Measured properties

CTa2 by measurement -> superconducting temperature 3.2 K
Y0.8Ca0.2Ba2Cu3O6.94 (polycrystal) by measurement -> superconducting temperature 60 K
TlSrLaCuO5 (approximate maximum value) by measurement -> superconducting temperature 40 K
LuBa2Cu3O7 (film, epitaxial on SrTiO3, oxygen content 7-delta, highest achieved) by measurement -> superconducting temperature 88 K